CaCO3 (Pnma, aragonite, from specific gravity) | measured | density 2.95 g/cm³
ZnTe | measured | density 5.72 g/cm³
Ag1.55Cu0.45S (jalpaite (form III, tetragonal), 298 K) | measured | density 6.8455 g/cm³
C (graphite, pyrolytic graphite, 298 K) | measured | density 2.2 g/cm³
Gd3Ga5O12 (garnet, from specific gravity) | measured | density 7.02 g/cm³
Zn (printed as specific gravity) | measured | density 7.13 g/cm³
Ag4Hg2GeSe6 (γ-phase, orthorhombic, calculated from X-ray data) | measured | density 7.285 g/cm³
RbCr(SO4)2(H2O)12 (alum) | measured | density 1.97 g/cm³
Zr (P63/mmc, hcp, 298 K) | measured | density 6.55 g/cm³
(K2S2O3)3(H2O)5 (orthorhombic) | measured | density 2.23 g/cm³
SnO2 (cassiterite) | measured | density 6.993 g/cm³
KAl3Si3O10(OH)2 (muscovite, natural mineral) | measured | density 2.79 g/cm³
CuFe2S3 (cubanite, orthorhombic, 298 K) | measured | density 4.028 g/cm³
Cu2O (cuprite, 298 K) | measured | density 6 g/cm³
HfC (Fm-3m, NaCl type) | measured | density 12.7 g/cm³
Rb (cubic) | measured | density 1.521 g/cm³